## Cd (three times linear coefficient)
Experimental results
volume thermal expansion coefficient: 93 10⁻⁶/K

## Zr (P63/mmc, α, hcp (A3), Hf content below 0.01%, 473 K)
Experimental results
volume thermal expansion coefficient: 21 10⁻⁶/K

## Al (fcc, solid near melting point)
Experimental results
volume thermal expansion coefficient: 99 10⁻⁶/K

## Al2O3 (R-3c, corundum, 1300 K)
Experimental results
volume thermal expansion coefficient: 30 10⁻⁶/K